{"formula": "MnF2 (at 589 nm, orthorhombic high-temperature modification, middle principal value)", "source": "experimental", "refractive index": 1.49}